Laboratory data

[measured] NaZn(H2O)2BP2O8(H2O) (hexagonal): unit cell = c = 15.83 Å
[measured] CeMg3 (cubic): unit cell = a = 7.373 Å
[measured] LiInS2 (annealed, rose-coloured): unit cell = b = 8.058 Å
[measured] Tb (P63/mmc, hcp): unit cell = a = 3.592 Å, c = 5.673 Å
[measured] Ho3Co11B4 (P6/mmm, Ce3Co11B4 type, 298 K): unit cell = a = 5.03 Å
[measured] K3FeO4: unit cell = a = 7.702 Å, b = 9.092 Å, c = 7.837 Å
[measured] Bi6Se5 (P-3m1): unit cell = a = 4.22 Å, c = 62.6 Å
[measured] U2OsC2 (I4/mmm, filled MoSi2 type): unit cell = a = 3.46 Å, c = 12.58 Å